Measured properties

InN (film, n-type, 5-8e18 cm-3, reactively sputtered) | experimental | electron mobility 250 cm²/(V s)
Si (film, average over undepleted 1 um thick film on sapphire, defective near interface, Hall) | experimental | electron mobility 575 cm²/(V s)
CdS0.64Te0.36 (film, n-type, co-sputtered, Hall) | experimental | electron mobility 1.1 cm²/(V s)
GaP0.8As0.2 (5.5e+18 carriers per cm³, Te doped, 125 K) | experimental | electron mobility 100 cm²/(V s)
InN (film, 4e+17 carriers per cm³, n-type, MBE-grown on AlN buffer, Hall, 298 K) | experimental | electron mobility 2100 cm²/(V s)
CdS (P63mc, wurtzite, approximate value) | experimental | electron mobility 400 cm²/(V s)
GaAs (5.3e+15 carriers per cm³, n-type, undoped, grown by liquid epitaxy, 77 K) | experimental | electron mobility 27000 cm²/(V s)
Na (Im-3m, bcc, drift) | experimental | electron mobility 53 cm²/(V s)
C (Fd-3m, diamond, ultrapure, from scattering time and mass, drift, 10 K) | experimental | electron mobility 1520000 cm²/(V s)
InSe (298 K) | experimental | electron mobility 900 cm²/(V s)
GaAs (film, 2e+18 carriers per cm³, n-type, Te-doped from SnTe) | experimental | electron mobility 2500 cm²/(V s)
GaP (300 K) | experimental | electron mobility 140 cm²/(V s)
C (Fd-3m, diamond, approximate, 298 K) | experimental | electron mobility 1800 cm²/(V s)
CdTe (F-43m, zincblende, n-type doped, highest value) | experimental | electron mobility 1100 cm²/(V s)
GaAs (maximum value) | experimental | electron mobility 8000 cm²/(V s)
CdTe (1e+17 carriers per cm³, n-type, In-diffused under Cd vapor, 300 K) | experimental | electron mobility 450 cm²/(V s)